B6P is a wide-gap material. Its gap is 3.3 eV. Another example is B4C, with a gap of 2.09 eV.